- MoSi2 (298 K): Young's modulus (measured) 400 GPa